Values from experiment

Experiments find that YCl3 (CrCl3 type) has a melting point of 994 K. Experiments find that AgBr has a melting point of 691 K. Experiment gives AlCl3 (trigonal, above its sublimation temperature of 456 K) a melting point of 465.8 K. Experiments find that HgTe (F-43m, sphalerite) has a melting point of 943 K. Experiments find that Au (freezing point, IPTS-68 assigned value) has a melting point of 1337.6 K. Experiment gives InSb (cubic) a melting point of 798.15 K. Experiment gives Sn a melting point of 505.12 K. Experiment gives Ca2Fe2O5 a melting point of 1750 K. Experiments find that Nb has a melting point of 2793 K. Experiment gives H2 (solid, normal hydrogen, triple point) a melting point of 13.93 K. Experiments find that CsCl has a melting point of 919.2 K. Experiments find that Cs has a melting point of 301.9 K. Experiments find that CaB6 has a melting point of 2373 K. Experiment gives CsBr (cubic) a melting point of 909 K. Experiments find that SrMoO4 (tetragonal) has a melting point of 1763 K. Experiments find that W (polycrystal, forged or extruded) has a melting point of 3683 K. Experiments find that NO (monoclinic) has a melting point of 109.6 K. Experiments find that In (tetragonal) has a melting point of 429.7 K. Experiments find that BeO has a melting point of 2853 K. Experiment gives InSb a melting point of 803 K. Experiment gives Hf (β (bcc)) a melting point of 2500 K. Experiments find that Nb3Al (Pm-3n, A15, incongruent, peritectic, approximate) has a melting point of 2333 K. Experiments find that NaBi (incongruent, peritectic decomposition) has a melting point of 719 K. Experiments find that KCl has a melting point of 1050 K. Experiment gives Te (trigonal) a melting point of 723 K. Experiments find that CaMgSiO4 (incongruent) has a melting point of 1770 K. Experiments find that FeS (incongruent) has a melting point of 1463 K. Experiments find that As2S3 (orpiment) has a melting point of 573 K. Experiment gives ThO2 (Fm-3m, fluorite, approximate) a melting point of 3640 K. Experiments find that ZnK(PO3)3 (congruent) has a melting point of 908 K. Experiment gives H2 (solid, normal hydrogen, triple point) a melting point of 13.9 K. Experiments find that Ca3MgSi2O8 (incongruent) has a melting point of 1845 K.